Reported measurements

Measurements on Si (at 1064 nm, mainly polished surfaces, 298 K) yield a reflectance of 30 %.
By experiment, one obtains for Cu3As (I-43d, at 400 nm, domeykite) a reflectance of 43.6 %.